When BeO (ceramic, at 1 MHz, 99.5% purity substrate, 298 K) is measured, the static permittivity is 6.7. When SiO2 (amorphous, at 1 MHz, fused quartz, 298 K) is measured, the static permittivity is 3.8. When GaSb is measured, the static permittivity is 16. Researchers measured HgCl2 (at 1 THz, 298 K) and found that its static permittivity is 6.5.